BaMgF4 (isothermal, 293 K) | measured | piezoelectric coefficient d35 -1.2 pC/N